| composition | hyperfine field [kOe], measured |
|---|---|
| CaFeO3 (perovskite, Fe5+ site, for Fe, 4.2 K) | 279 |
| La0.8Sr0.2Mn0.2Fe0.8O3 (powder, Fe3+ sextet, 6% abundance, for Fe, 150 K) | 505 |
| KFeS2 (for Fe, 77 K) | 215 |
| Fe3O4 (orthorhombic low-temperature, Fe2+ on B sites, for Fe, 85 K) | 470 |
| Co2MnAl0.98Si0.02 (Heusler, at dilute Sn-119 impurity, for Sn) | 40 |
| ErAl3 (hexagonal, lower-field Er site of two, extrapolated to 0 K, for Er, 0 K) | 5100 |
| Ni3Fe (disordered, quenched from 800 C, average field, for Fe) | 288.9 |
| Y3Fe5O12 (garnet, octahedral site, for Fe, 77 K) | 550 |
| Fe (dilute Dy-161 impurity in Fe, high-field site, implanted Tb-161 source, for Dy) | 6700 |
| Co2HfSn (value for 0 K, for Sn) | 120 |
| Mn0.2Zn0.8Fe2O4 (B site, fitted pattern 3, in 50 kOe applied field, for Fe, 15 K) | 438 |
| Fe5C2 (χ, site with largest field, for Fe, 298 K) | 216 |
| FeCO3 (for Fe, 4.2 K) | 172 |
| Fe0.91C0.09 (martensite, Fe with nn or nnn C (Fenn + Fennn), for Fe, 77 K) | 340.74 |
| MnF2 (approximate value, T near 0 K, for F, 0 K) | 40 |
| EuIn3 (for Eu, 0 K) | 230 |
| Fe0.96Ni0.04 (at 61Ni, for Ni, 4.2 K) | 235 |
| Fe2Zr (Fd-3m, C15, site with 0 deg between hyperfine field and [111], for Fe, 4.2 K) | 206 |
| MnB (lower-frequency line of two, for Mn, 300 K) | 193 |
| Zn0.2Fe2.8O4 (Fd-3m, polycrystal, spinel, A (tetrahedral) site, for Fe, 298 K) | 488 |
| La0.31Fe0.69 (amorphous, film, approximate, for Fe) | 300 |
| Fe35Ni34SnCr10B20 (amorphous, most probable field of distribution, for Sn, 77 K) | 28 |
| Fe3(PO4)2(OH)2(H2O)6 (ferrostrunzite, Fe3+ at Fe(1) or Fe(2) site, component S1, for Fe, 5 K) | 482 |
| Fe (at impurity nucleus in host metal, for Co, 0 K) | 286.3 |
| Fe3O4 (magnetite, higher-field sextet; mineral in coal sample, for Fe, 298 K) | 487.7 |
| Ni0.53Fe2.43O4 (spinel, unresolved sextet of tetrahedral and octahedral Fe3+ with some Fe2+, for Fe, 285 K) | 496 |
| Ho (P63/mmc, polycrystal, hcp, dilute 111Cd impurity, high-field site, for Cd, 4.2 K) | 159 |
| Sr2FeMoO6 (polycrystal, tetragonal double perovskite, mis-site Fe on Mo site, annealed 1300 C, for Fe, 10 K) | 542 |
| Mn2Sn (for Mn, 82 K) | 237 |
| Fe3O4 (magnetite, tetrahedral A site, in mixture with iron niobates, for Fe, 298 K) | 493 |
| Fe3Ge (hexagonal, approximate, for Fe, 298 K) | 240 |
| Fe3B (Pnma, orthorhombic, Fe3C type, Fe II (4c) site, converted from NMR frequency, at 4.2 or 77 K, for Fe) | 291 |